Experimental results

Q: What smallest direct gap has been measured for AlP (F-43m, zincblende, 300 K)?
A: 3.56 eV.

Task: give the experimental result for GaP.
Answer: smallest direct gap 2.88 eV

Q: What smallest direct gap has been measured for SnO (film, optical absorption)?
A: 2.7 eV.

Task: give the experimental result for Ga0.34Al0.66As (film, electroreflectance, 300 K).
Answer: smallest direct gap 2.36 eV

Q: What smallest direct gap has been measured for AlSb (approximate value, 80 K)?
A: 2.3 eV.

Task: give the experimental result for GaP (300 K).
Answer: smallest direct gap 2.78 eV

Task: give the experimental result for BaTiO3 (tetragonal, from k^2 extrapolation, optical absorption edge, 298 K).
Answer: smallest direct gap 3.13 eV

Q: What smallest direct gap has been measured for BaSnO3 (film, heteroepitaxial film)?
A: 3.56 eV.

Task: give the experimental result for Si (first direct transition).
Answer: smallest direct gap 3.4 eV

Q: What smallest direct gap has been measured for Mg2Si?
A: 2.17 eV.

Q: What smallest direct gap has been measured for Al0.52In0.48P (approximate, lattice matched to GaAs)?
A: 2.6 eV.

Q: What smallest direct gap has been measured for CaO (from exciton states, 85 K)?
A: 6.93 eV.

Task: give the experimental result for AlAs (zincblende).
Answer: smallest direct gap 3.1 eV

Q: What smallest direct gap has been measured for GaP (spectroscopic ellipsometry, 298 K)?
A: 2.77 eV.

Task: give the experimental result for C (Fd-3m, diamond, natural diamond, onset of direct absorption, optical absorption).
Answer: smallest direct gap 7.12 eV

Q: What smallest direct gap has been measured for Si (unstrained, E0' transition at zone centre, 298 K)?
A: 3.35 eV.